Task: give the experimental result for AlB2 (hexagonal).
Answer: density 3.17 g/cm³

Task: give the experimental result for HfO2 (tetragonal, high-temperature phase).
Answer: density 10.01 g/cm³

Q: What density has been measured for FeAsS (P21/c, arsenopyrite type, 298 K)?
A: 6.15 g/cm³.

Q: What density has been measured for Fe2Al2(UO2)2(PO4)4(SO4)(OH)2(H2O)20 (coconinoite)?
A: 2.7 g/cm³.

Task: give the experimental result for Lu (P63/mmc, hcp, calculated from cell dimensions).
Answer: density 9.74 g/cm³

Task: give the experimental result for BN (P63mc, wurtzite, calculated from X-ray data).
Answer: density 3.454 g/cm³

Task: give the experimental result for C (pyrolytic carbon, 293 K).
Answer: density 2.2 g/cm³

Q: What density has been measured for P (white, given as relative density)?
A: 1.823 g/cm³.

Task: give the experimental result for Pd (ccp, 293 K).
Answer: density 12.02 g/cm³

Q: What density has been measured for KCl (300 K)?
A: 1.99 g/cm³.

Task: give the experimental result for Cs4Ge2S8 (monoclinic, calculated from lattice parameters).
Answer: density 3.45 g/cm³

Q: What density has been measured for Na2B4O7(H2O)10 (borax, prismatic)?
A: 1.75 g/cm³.

Q: What density has been measured for Se (red, specific gravity relative to water, 293 K)?
A: 4.5 g/cm³.

Task: give the experimental result for Ta (listed as specific gravity).
Answer: density 16.6 g/cm³

Q: What density has been measured for LiI(H2O)3?
A: 2.38 g/cm³.

Task: give the experimental result for Cu3Al4(PO4)3(OH)9(H2O)4 (zapatalite).
Answer: density 3.02 g/cm³

Q: What density has been measured for MnAs?
A: 6.3 g/cm³.

Task: give the experimental result for Ca10Mg2Al4(SiO4)5(Si2O7)2(OH)4 (vesuvianite).
Answer: density 3.4 g/cm³

Q: What density has been measured for WN2 (298 K)?
A: 7.7 g/cm³.

Task: give the experimental result for Lu.
Answer: density 9.872 g/cm³

Q: What density has been measured for KF (Fm-3m, rock salt, measured specific gravity)?
A: 2.52 g/cm³.

Task: give the experimental result for CaMg(CO3)2 (trigonal).
Answer: density 2.872 g/cm³

Q: What density has been measured for Al (given as specific gravity)?
A: 2.702 g/cm³.

Q: What density has been measured for CaCO3 (R-3c, calcite, 298 K)?
A: 2.71 g/cm³.

Q: What density has been measured for Ba2.62Pb1.38Sb4S10 (monoclinic, calculated from X-ray cell)?
A: 5.045 g/cm³.

Task: give the experimental result for C (amorphous, film, diamond-like carbon, sp3 content above 90%).
Answer: density 3.35 g/cm³

Task: give the experimental result for CoSe2 (Pa-3, trogtalite, calculated from X-ray cell).
Answer: density 7.12 g/cm³

Q: What density has been measured for BiVO4 (Pbcn, pucherite)?
A: 6.69 g/cm³.

Q: What density has been measured for Pb4(Co2(B(OH)2P2O8)(PO4)2)Cl (trigonal, calculated from X-ray cell)?
A: 5.607 g/cm³.

Task: give the experimental result for PbSnS2 (Pnma, teallite, natural mineral, measured specific gravity).
Answer: density 6.36 g/cm³

Q: What density has been measured for Co (99% purity, annealed)?
A: 8.9 g/cm³.

Task: give the experimental result for K3Sb (hexagonal, X-ray density).
Answer: density 2.36 g/cm³